Measured properties

Q: What thermal conductivity has been measured for H2O (polycrystal, hexagonal ice, 148 K)?
A: 4 W/(m K).

Q: What thermal conductivity has been measured for ZrCoBi (half-Heusler, lattice part, undoped, 298 K)?
A: 9 W/(m K).

Task: give the experimental result for Cs2PbI2Cl2 (I4/mmm, Ruddlesden-Popper, lattice part, approximate, along c, 523 K).
Answer: thermal conductivity 0.28 W/(m K)

Task: give the experimental result for B (β-rhombohedral, 298 K).
Answer: thermal conductivity 27.4 W/(m K)

Task: give the experimental result for SiC (ceramic, 298 K).
Answer: thermal conductivity 290 W/(m K)

Q: What thermal conductivity has been measured for Mg (P63/mmc, hcp)?
A: 158 W/(m K).

Q: What thermal conductivity has been measured for UN (average over temperature range, 473 to 1273 K)?
A: 21 W/(m K).

Task: give the experimental result for TaC.
Answer: thermal conductivity 22.19 W/(m K)

Q: What thermal conductivity has been measured for Fe (α, bcc, 300 K)?
A: 80 W/(m K).

Task: give the experimental result for Pt (bulk, 298 K).
Answer: thermal conductivity 69.45 W/(m K)

Task: give the experimental result for W (298 K).
Answer: thermal conductivity 158.4 W/(m K)

Q: What thermal conductivity has been measured for BeO (ceramic, corrected to zero porosity, 1473 K)?
A: 17.21 W/(m K).

Q: What thermal conductivity has been measured for TaN (298 K)?
A: 9 W/(m K).

Q: What thermal conductivity has been measured for C (monolayer, graphene, single layer, CVD grown, in the basal plane)?
A: 1689 W/(m K).

Q: What thermal conductivity has been measured for CoSb3 (polycrystal, skutterudite, SHS-PAS sintered, with nanopores, 298 K)?
A: 10.1 W/(m K).

Task: give the experimental result for Pt (573 K).
Answer: thermal conductivity 75.3 W/(m K)